Values from experiment

Task: give the experimental result for Pu2O3 (β, theoretical (X-ray) density).
Answer: density 11.47 g/cm³

Task: give the experimental result for (NH4)3F(MoO(O2)F4) (Pbca).
Answer: density 2.17 g/cm³

Q: What density has been measured for Mg3(PO4)2(H2O)8 (P21/c, bobierrite, artificial crystals)?
A: 2.195 g/cm³.

Q: What density has been measured for MgSiO3 (ilmenite, 298 K)?
A: 3.8 g/cm³.

Q: What density has been measured for Sn (α)?
A: 5.85 g/cm³.

Q: What density has been measured for CaTiSiO5 (P21/c, titanite)?
A: 3.517 g/cm³.

Q: What density has been measured for CaCl2(H2O)2 (298 K)?
A: 1.8 g/cm³.

Q: What density has been measured for Al5(PO4)(SO4)(OH)10(H2O)8 (hotsonite, triclinic)?
A: 2.06 g/cm³.